Experimental results

When Fe (673 K) is measured, the resistivity is 43 μΩ cm.